Ni0.624Fe0.176Rh0.2 (Fm-3m, powder, fcc, from room-temperature magnetisation, 293 K) was studied experimentally, and its saturation moment per atom equals 0.82 μB. As measured, Fe2B (absolute saturation, 0 K) is found to have a saturation moment per atom of 1.3 μB. As measured, Pr2Fe14BH5 (77 K) is found to have a saturation moment per atom of 1.7 μB. TbGa (Cmcm, CrB type) was studied experimentally, and its saturation moment per atom equals 4.5 μB. Ni0.704Cu0.296 (in 25 kOe field) was studied experimentally, and its saturation moment per atom equals 0.28 μB. Tb2Fe17N2.3 (R-3m, Th2Zn17 type, 4.2 K) was studied experimentally, and its saturation moment per atom equals 1.3 μB. As measured, Rh1.2Co0.8MnSn (Fm-3m, L2_1 Heusler) is found to have a saturation moment per atom of 1.1 μB. EuS was studied experimentally, and its saturation moment per atom equals 3.4 μB. Mn3O4 was studied experimentally, and its saturation moment per atom equals 0.23 μB. Y0.25Fe0.75 (amorphous, film, evaporated film, no well-defined magnetic transition) was studied experimentally, and its saturation moment per atom equals 0.6 μB. As measured, EuO (Fm-3m, rock-salt) is found to have a saturation moment per atom of 3.4 μB. EuS was studied experimentally, and its saturation moment per atom equals 3.4 μB. La0.8Ca0.2MnO3 (perovskite) was studied experimentally, and its saturation moment per atom equals 0.75 μB. As measured, CeRh3B2 (P6/mmm) is found to have a saturation moment per atom of 0.052 μB. As measured, Ni0.8919Zn0.1081 (extrapolated to 0 K) is found to have a saturation moment per atom of 0.37 μB. As measured, HoMn2 (P63/mmc, C14 hexagonal Laves, net of Ho and Mn sublattices, 4 K) is found to have a saturation moment per atom of 2.5 μB. As measured, EuO (cubic) is found to have a saturation moment per atom of 3.5 μB. Rh2MnPb (L21, spontaneous magnetisation at 4.2 or 5 K) was studied experimentally, and its saturation moment per atom equals 1 μB. As measured, Co (Im-3m, film, bcc) is found to have a saturation moment per atom of 1.5 μB. As measured, Co2FeSi (Fm-3m, L21, 5 K) is found to have a saturation moment per atom of 1.5 μB. Pr2Fe6Co8BH3.6 (magnetization at 20 kOe, 298 K) was studied experimentally, and its saturation moment per atom equals 1.2 μB. As measured, Fe4N (γ' antiperovskite) is found to have a saturation moment per atom of 1.8 μB. CdCr2S4 (Fd-3m, spinel) was studied experimentally, and its saturation moment per atom equals 0.84 μB. Fe (bcc α) was studied experimentally, and its saturation moment per atom equals 2.2 μB.